Ga₂S₃'s band gap is 2.84 eV. The band gap of Y₂Ti₂O₅S₂ is approximately 1.9 eV.